Zn (P63/mmc, polycrystal, hcp, 295 K) was studied experimentally, and its linear thermal expansion coefficient equals 27 10⁻⁶/K.
ZnFe2O4 (Fd-3m, normal spinel) was studied experimentally, and its linear thermal expansion coefficient equals 7.5 10⁻⁶/K.
SiO2 (quartz, mean across the α-β transition, in the basal plane, 273 to 1023 K) was studied experimentally, and its linear thermal expansion coefficient equals 24 10⁻⁶/K.
As measured, Sc (P63/mmc, α, close-packed hexagonal, along c, 297 K) is found to have a linear thermal expansion coefficient of 15.3 10⁻⁶/K.
As measured, CdF2 (Fm-3m, fluorite) is found to have a linear thermal expansion coefficient of 19 10⁻⁶/K.
Fe (polycrystal, α, mean of electrolytic and carbonyl iron samples, 273 to 373 K) was studied experimentally, and its linear thermal expansion coefficient equals 11.9 10⁻⁶/K.
As measured, Bi4Ge3O12 (I-43d, eulytine) is found to have a linear thermal expansion coefficient of 7.15 10⁻⁶/K.
Rh (Fm-3m, cubic close packed, 298 to 1773 K) was studied experimentally, and its linear thermal expansion coefficient equals 12.15 10⁻⁶/K.